Reported measurements

## PbS (298 K)
Experimental results
zone-centre TO phonon: 71 cm⁻¹

## Cd0.1Zn0.9Te (CdTe-like mode, 300 K)
Experimental results
zone-centre TO phonon: 158 cm⁻¹